composition, source, static permittivity
"BeO (ceramic, at 10 GHz, 99.5% BeO ceramic, 573 K)", measured, 6.4
"(K0.5Na0.5NbO3)0.995(BaTiO3)0.005 (ceramic, at 10 kHz)", measured, 393
"(Ba0.94Sr0.06)4.2Sm9.2Ti18O54 (ceramic, at microwave frequency)", measured, 80.2
"Pb0.88La0.12(Zr0.7Ti0.3)0.97O3 (ceramic, fired at 1320 C, after 4 kV/mm DC treatment, 298 K)", measured, 2801
"SiO2 (amorphous, film, sputtered, approximate)", measured, 3.9
"SiO2 (quartz, in the basal plane)", measured, 4.6
"CaSO4(H2O)2 (gypsum, mean value for natural mineral)", measured, 7
"PbZr0.3954Ti0.450Nb0.1031Zn0.0181Mn0.0334O3 (ceramic, perovskite, poled, constant stress, along poling axis)", measured, 1000
"Bi1.48Nb0.52O3.52 (ceramic, microwave frequency, sintered at 900 C)", measured, 86
"NaNO2 (at 0.5 MHz, along a, 298 K)", measured, 6.8
"Ba3Ni0.6Zn0.4Nb2O9 (ceramic, microwave frequency, Pechini-method powder)", measured, 36
NaI (298 K), measured, 7.28
"SiC (4H, 300 K)", measured, 9.66
"MnTiO3 (ceramic, at microwave frequency)", measured, 20.4
"BeO (ceramic, 98% purity)", measured, 6.3
"(Pb(Fe0.6667W0.3333)O3)0.05(Pb0.45Ca0.55(Fe0.5Nb0.5)O3)0.95 (ceramic, microwave frequency)", measured, 100.8
NaNO2, measured, 8
"CaTiO3 (ceramic, at 1 MHz, capacitor ceramic with this main component, 293 K)", measured, 150
"SrY0.5Ta0.5O3 (ceramic, microwave frequency)", measured, 28
Si (high resistivity), measured, 11.7
YAlO3 (298 K), measured, 16
"NaCl (cubic, at 1 MHz, 298 K)", measured, 5.62
"S (orthorhombic, static (infinite wavelength), along c)", measured, 4.66
"CdS (P63mc, wurtzite, along c)", measured, 10.3
Ta2O5 (approximate), measured, 26
YAlO3 (at 10 GHz), measured, 15.7
"Na0.52Ca0.48Al1.48Si2.52O8 (plagioclase, radio frequency, natural sample)", measured, 6.3
"Sr(Dy0.5Nb0.5)O3 (ceramic, at microwave frequency)", measured, 33
"Pb(Mg0.3333Nb0.6667)0.72Ti0.28O3 (perpendicular to [001] poling axis, constant stress, multidomain, in the basal plane, 298 K)", measured, 1672
"Sr2AlNbO6 (ceramic, microwave frequency)", measured, 31
"Mg2Al4Si5O18 (ceramic, cordierite, at 1 MHz, substrate ceramic)", measured, 5.3
BeO (hexagonal), measured, 6.3